Reported measurements

formula, source, static permittivity
"KSr2Nb5O15 (approximate, along a, 298 K)", experimental, 1200